Experimental results

compound, source, refractive index
"(NPF2)4 (at 589 nm, middle principal value, 293 K)", measured, 1.428
"CaSiO3 (at 589 nm, wollastonite, middle principal value)", measured, 1.63
"Co(NH3)3(NO2)3 (second of two listed entries, middle principal value)", measured, 1.736
"KH2PO4 (point group -42m, in the basal plane)", measured, 1.51
"Ni2(CO3)(OH)2(H2O) (at 589 nm, otwayite, along c)", measured, 1.65
"Na2Ca(SO4)2 (C2/c, at 589 nm, glauberite, middle principal value)", measured, 1.535
Rh (at 579 nm), measured, 1.54
"MnCl2(H2O)4 (P21/c, at 589 nm, monoclinic, greatest principal value)", measured, 1.607